Reported measurements

Q: What resistivity has been measured for Cu (oxygen-free copper, annealed, 293 K)?
A: 1.71 μΩ cm.

Task: give the experimental result for Ag (fcc, 293 K).
Answer: resistivity 1.62 μΩ cm

Task: give the experimental result for KCu4S2Te (KCu4S3 type, 298 K).
Answer: resistivity 120 μΩ cm

Q: What resistivity has been measured for Pt (ccp, 273 K)?
A: 9.85 μΩ cm.

Q: What resistivity has been measured for U (α, along [010], 273 K)?
A: 25.5 μΩ cm.

Task: give the experimental result for Pt (printed as conductivity, 273 K).
Answer: resistivity 10 μΩ cm

Q: What resistivity has been measured for Ca12Al14O32 (C12A7 electride, conductivity, electron-doped electride, Czochralski grown, 300 K)?
A: 666.7 μΩ cm.

Task: give the experimental result for CoSn3.
Answer: resistivity 39 μΩ cm

Q: What resistivity has been measured for PrSi2 (293 K)?
A: 202 μΩ cm.

Q: What resistivity has been measured for Ag (conductivity, at zero frequency, 298 K)?
A: 1.62 μΩ cm.

Task: give the experimental result for Ni80P14B6 (amorphous, metallic glass).
Answer: resistivity 98 μΩ cm

Task: give the experimental result for Cu (annealed standard, 293 K).
Answer: resistivity 1.72 μΩ cm

Q: What resistivity has been measured for Cu0.8536Zn0.1464 (300 K)?
A: 4.6 μΩ cm.

Q: What resistivity has been measured for Ag0.597Pd0.403 (60 wt% Ag, 400 K)?
A: 22 μΩ cm.

Q: What resistivity has been measured for Mn (γ, conductivity)?
A: 40 μΩ cm.

Task: give the experimental result for Fe0.717Al0.283 (quenched to avoid atomic order).
Answer: resistivity 153 μΩ cm